Measured properties

Researchers measured AgCl and found that its elastic constant C12 is 36.1 GPa.
When H2O (ice I, 270 K) is measured, the elastic constant C12 is 6.97 GPa.
Researchers measured RbCl (Fm-3m, NaCl structure, adiabatic, 4.2 K) and found that its elastic constant C12 is 6.49 GPa.
Researchers measured Li2O and found that its elastic constant C12 is 25 GPa.